Laboratory data

Sc2O3 | measured | pressure derivative of the bulk modulus 7
SiO2 (quartz, adiabatic) | measured | pressure derivative of the bulk modulus 6.4
TiO2 (P42/mnm, rutile) | measured | pressure derivative of the bulk modulus 6.76
NaCl (NaCl structure, from pressure derivatives of single-crystal elastic constants) | measured | pressure derivative of the bulk modulus 5.274
Fe5Si3 (P63/mcm, hexagonal P6_3/mcm, third-order Birch-Murnaghan fit, 298 K) | measured | pressure derivative of the bulk modulus 3.6
UO2 | measured | pressure derivative of the bulk modulus 7
Mg2SiO4 (polycrystal, wadsleyite (β), to 12 GPa, some porosity, 298 K) | measured | pressure derivative of the bulk modulus 4.5
KCl (Fm-3m, rock salt, isothermal modulus, 295 K) | measured | pressure derivative of the bulk modulus 5.37